Experimental results

NH4ClO4 (polycrystal, solid, pressed powder, 2.3% porosity, 323.2 K) | experimental | thermal conductivity 0.00469 W/(cm K)